Mg2SiO4 (olivine, Co-Mg interdiffusion, extrapolated to pure Mg2SiO4, in air, for Co, along c, 1573 to 1673 K) | experimental | activation energy of diffusion 526 kJ/mol
Li (polycrystal, for Au, 319 to 426 K) | experimental | activation energy of diffusion 46 kJ/mol
SiO2 (quartz, for K, 573 to 773 K) | experimental | activation energy of diffusion 132 kJ/mol
Ti (alpha, for Co, in the basal plane, 875 to 1135 K) | experimental | activation energy of diffusion 126 kJ/mol
Ni0.621Pd0.379 (chemical interdiffusion, for Ni, 900 to 1200 K) | experimental | activation energy of diffusion 203 kJ/mol
KAl2(AlSi3O10)(OH)2 (muscovite, for Ar) | experimental | activation energy of diffusion 168 kJ/mol
Cu0.345Zn0.655 (γ, chemical interdiffusion coefficient, for Zn, 698 to 923 K) | experimental | activation energy of diffusion 65 kJ/mol
Ni0.957Co0.043 (for Co, 1486 to 1641 K) | experimental | activation energy of diffusion 261 kJ/mol